compound & method & melting point [K] \\
\hline
CaSiO3 (wollastonite, metastable melting) & experiment & 1770 \\